Laboratory data

Task: give the experimental result for Co2SnV (value for 0 K, for Sn).
Answer: hyperfine field 8.4 kOe